Reported measurements

ZnO (298 K) by measurement -> Young's modulus 111.26 GPa
Al2O3 (sapphire) by measurement -> Young's modulus 400 GPa